Laboratory data

As measured, Na2TiO3 (298 K) is found to have a standard entropy of 121.8 J/(mol K).